Reported measurements

Co(IO3)2 (298.15 K) | experimental | formation enthalpy -520 kJ/mol